GaSb (F-43m, zincblende, 0 K) | lab-measured | band gap 0.8 eV
Hg0.69Cd0.31Te (photoconductivity threshold, infrared photoconductivity, 4.2 K) | lab-measured | band gap 0.27 eV
Si (amorphous, film, solar-cell absorber, hydrogenated a-Si:H) | lab-measured | band gap 1.75 eV
Rb2CdSn3S8 (β, cubic) | lab-measured | band gap 2.59 eV
CdSe (P63mc, wurtzite, 300 K) | lab-measured | band gap 1.75 eV
C (diamond, 300 K) | lab-measured | band gap 5.47 eV
LiNbO3 | lab-measured | band gap 3.9 eV
GaAs (F-43m, sphalerite) | lab-measured | band gap 1.34 eV
GaN (F-43m, sphalerite) | lab-measured | band gap 3.27 eV
NaInO2 (powder) | lab-measured | band gap 3.9 eV
Cu3SbS3 (I-43m, approximate) | lab-measured | band gap 1.0 eV
Hg0.8Cd0.2Te (77 K) | lab-measured | band gap 0.09 eV
InN (F-43m, zincblende, 0 K) | lab-measured | band gap 0.6 eV
PbCO3 | lab-measured | band gap 4.4 eV
HgI2 (red) | lab-measured | band gap 2.13 eV
CdS (film, electrodeposited layer) | lab-measured | band gap 2.42 eV
C (film, graphene, epitaxial bilayer on SiC, substrate-induced gap) | lab-measured | band gap 0.14 eV
Ta2O5 (n-type) | lab-measured | band gap 4.0 eV
SbSeI (indirect) | lab-measured | band gap 1.66 eV
BeSe | lab-measured | band gap 4.0 eV
SnTe (β, direct, 300 K) | lab-measured | band gap 0.19 eV
Cs2ZnGe3Se8 (orthorhombic) | lab-measured | band gap 2.31 eV
GaN (extrapolated to 0 K, Varshni fit, 0 K) | lab-measured | band gap 3.47 eV
PbS (direct, 300 K) | lab-measured | band gap 0.38 eV
CdS (300 K) | lab-measured | band gap 2.52 eV
CdTe (F-43m, zincblende, low temperature, from optical absorption edge) | lab-measured | band gap 1.6 eV
Pb3O4 (red lead) | lab-measured | band gap 2.25 eV
Zn3As2 | lab-measured | band gap 0.9 eV
CuAlS2 (chalcopyrite, direct, electroreflectance, 300 K) | lab-measured | band gap 3.49 eV
GaAs0.88Sb0.12 (F-43m, zinc blende, direct, 300 K) | lab-measured | band gap 1.15 eV
GaAs (direct, 300 K) | lab-measured | band gap 1.41 eV
AlN (P63mc, wurtzite, approximate, 300 K) | lab-measured | band gap 6.0 eV